Experimental results

- W (desorption energy, for Kr): heat of adsorption (experimental) 5.9 kcal/mol
- W ((100) face, most strongly bound state, for CO, 298 K): heat of adsorption (experimental) 82 kcal/mol
- W ((110) face, desorption activation energy at zero coverage, most strongly bound β2 state, for CO): heat of adsorption (experimental) 66 kcal/mol
- Ni ((111) face, initial, zero coverage, for CO): heat of adsorption (experimental) 26.5 kcal/mol
- Fe (film, initial heat, low coverage, evaporated film, for O2): heat of adsorption (experimental) 136 kcal/mol
- Ta (per H atom, polycrystalline filament, for H, 1500 K): heat of adsorption (experimental) 71 kcal/mol
- Au (initial differential heat, zero-coverage limit, for CO): heat of adsorption (experimental) 9 kcal/mol
- W (non-dissociative adsorption, for CO, 1610 K): heat of adsorption (experimental) 118 kcal/mol
- Ag ((110) face, dissociative adsorption, for O2): heat of adsorption (experimental) 42.5 kcal/mol
- Cr (film, for O2, 298 K): heat of adsorption (experimental) 174 kcal/mol
- C (graphite, isosteric, zero-coverage limit, for CCl4, 231.2 to 323.2 K): heat of adsorption (experimental) 8.5 kcal/mol
- C (powder, graphite, graphitized carbon black Sterling FTG, isosteric, zero coverage, for C6H6): heat of adsorption (experimental) 9.98 kcal/mol
- Pt ((111) face, low coverage, per adsorbed atom, for O): heat of adsorption (experimental) 85 kcal/mol
- W ((100) face, β2 state, for D2, 78 K): heat of adsorption (experimental) 32.6 kcal/mol
- Cr (film, approximate value, for O2): heat of adsorption (experimental) 170 kcal/mol
- Ta (initial heat, per mole of gas molecules, for N2): heat of adsorption (experimental) 140 kcal/mol
- Pd ((111) face, for CH4): heat of adsorption (experimental) 3.9 kcal/mol
- Pd (for O2): heat of adsorption (experimental) 67 kcal/mol
- Au ((111) face, molecular chemisorption, from desorption activation energy, for NO2): heat of adsorption (experimental) 14 kcal/mol
- Ag ((110) face, bond energy per adsorbed atom, for O): heat of adsorption (experimental) 80 kcal/mol
- CoCl2 (zero surface coverage, for m-xylene, 323 to 353 K): heat of adsorption (experimental) 12.3 kcal/mol
- W (for Kr): heat of adsorption (experimental) 5.9 kcal/mol
- CoCl2 (zero surface coverage, for 1-pentyne, 323 to 353 K): heat of adsorption (experimental) 10.2 kcal/mol
- Ni ((111) face, low coverage, molecular adsorption, for CO): heat of adsorption (experimental) 27 kcal/mol
- Cu ((111) face, for CO): heat of adsorption (experimental) 12 kcal/mol
- C (powder, graphite, graphitized carbon black, isosteric heat, for trans-1,4-dimethylcyclohexane): heat of adsorption (experimental) 11.9 kcal/mol
- Pt ((110) face, dissociative adsorption, approximate, for H2): heat of adsorption (experimental) 13 kcal/mol
- Ni (film, chemisorption, low coverage, for O2, 298 K): heat of adsorption (experimental) 130 kcal/mol
- W (low coverage, heat of evaporation of adatoms, for Cs): heat of adsorption (experimental) 65.1 kcal/mol
- W ((111) face, initial heat, for H2): heat of adsorption (experimental) 36.5 kcal/mol
- Fe (for C2H4): heat of adsorption (experimental) 68 kcal/mol
- Fe (for H): heat of adsorption (experimental) 16 kcal/mol